Values from experiment

formula	bulk modulus (measured) [GPa]
CaF2 (fluorite, adiabatic, 298 K)	86.3
CoO (Fm-3m, rock salt, adiabatic, Hill average, 300 K)	185.6
Pb0.9983Tl0.0017 (from single-crystal elastic constants, 77 K)	47.9
Pb0.884Cd0.116Te (Fm-3m, NaCl-type, Birch-Murnaghan fit)	33.5
Pt	278
KCoF3 (Pm-3m, perovskite, adiabatic, 298 K)	78.67
Zn	56
Fe3C (Pnma, powder, cementite, ferromagnetic, 300 K)	192
Ge (298 K)	77
Th (cubic, from single-crystal elastic constants, 293 K)	57.7
Co2SiO4 (Pnma, olivine, adiabatic, Hill average of single-crystal constants, 298 K)	148.2
CaMg(CO3)2 (trigonal, adiabatic, Hill average of single-crystal stiffnesses, 298 K)	94.8